Experimental results

Ti60V25Si15 (amorphous, melt-quenched ribbon, 100 g load) was studied experimentally, and its Vickers hardness equals 645 kgf/mm².